Au (film, at 950 nm) by measurement -> refractive index 0.18
Fe9(PO4)4(OH)12 (at 589 nm, laubmannite, least principal value) by measurement -> refractive index 1.8
MnO (at 589 nm, manganosite) by measurement -> refractive index 2.2
Ca10(OH)2(SiO4)3(SO4)3 (at 589 nm, apatite, in the basal plane) by measurement -> refractive index 1.7
MnSiO3 (at 589 nm, rhodonite, natural iron-poor mineral, middle principal value) by measurement -> refractive index 1.7
Na2B4O5(OH)4(H2O)3 (at 589 nm, tincalconite, mineral, anisotropic) by measurement -> refractive index 1.5
LiAl(SiO3)2 (at 589 nm, spodumene, single value) by measurement -> refractive index 1.7
LiNbO3 (R3c, at 650 nm, in the basal plane, 298 K) by measurement -> refractive index 2.3
Al2Si2O5(OH)4 (at 589 nm, kaolinite, greatest principal value) by measurement -> refractive index 1.6
Ca6(Al12Si18O60)(H2O)36 (at 589 nm, cowlesite, natural, original occurrences, middle principal value) by measurement -> refractive index 1.5
C (at 546 nm, diamond) by measurement -> refractive index 2.4
Cs2Fe(SO4)2(H2O)6 (at 589 nm, monoclinic, greatest principal value) by measurement -> refractive index 1.5
SiO2 (amorphous, film, at 632.8 nm, LPCVD from diethylsilane, slightly oxygen rich, contains hydrogen, 298 K) by measurement -> refractive index 1.5
YAlO3 (at 1079 nm, Nd3+ doped, along a) by measurement -> refractive index 2
Pd2Si (at 1549.8 nm, hexagonal, along c) by measurement -> refractive index 2.4
Mg5(SiO4)2(OH)2 (P21/c, at 589 nm, chondrodite, synthetic, middle principal value) by measurement -> refractive index 1.6
Na2HPO4(H2O)12 (at 589 nm, monoclinic, single index listed) by measurement -> refractive index 1.4
KTa0.65Nb0.35O3 (at 633 nm, 4mm, along c) by measurement -> refractive index 2.3
UO3(H2O)2 (at 589 nm, least principal value) by measurement -> refractive index 1.7
ZnS (at 5000 nm) by measurement -> refractive index 2.2
NaCaAlSi2O7 (P-421m, at 589 nm, sodium melilite, along c) by measurement -> refractive index 1.6
CoSO4(H2O)7 (at 589 nm, bieberite, greatest principal value) by measurement -> refractive index 1.5
Ca2ZnSi2O7 (at 589 nm, hardystonite, in the basal plane) by measurement -> refractive index 1.7
(NPCl2)6 (triclinic, greatest principal value) by measurement -> refractive index 1.6
Nb2O5 (film, at 633 nm, sputtered in oxygen) by measurement -> refractive index 2.3
As2S3 (amorphous, at 488 nm, 298 K) by measurement -> refractive index 2.9
Ba0.25Sr0.75Nb2O6 (at 633 nm, tetragonal, along c) by measurement -> refractive index 2.3
K2Pt(NO2)3Cl3 (isomer with all NO2 trans to Cl, greatest principal value) by measurement -> refractive index 1.9
Fe2(TeO3)2(SO4)(H2O)3 (Pna21, at 589 nm, poughite, least principal value) by measurement -> refractive index 1.7
(CdCl2)2(H2O)5 (at 589 nm, middle principal value) by measurement -> refractive index 1.7
Pb3(CO3)2(OH)2 (P31m, at 589 nm, hydrocerussite, along c) by measurement -> refractive index 1.9
As2Se3 (at 632 nm, monoclinic, principal index n2, smaller of two listed) by measurement -> refractive index 3